Laboratory data

InAs (direct gap E0, linear coefficient) | experimental | pressure slope of the gap 100 meV/GPa
In0.53Ga0.47As (linear coefficient of quadratic fit, band-edge luminescence peak, photoluminescence under hydrostatic pressure, 80 K) | experimental | pressure slope of the gap 109 meV/GPa
ZnTe (direct gap, linear coefficient of quadratic fit) | experimental | pressure slope of the gap 104 meV/GPa
ZnS (F-43m, sphalerite) | experimental | pressure slope of the gap 56 meV/GPa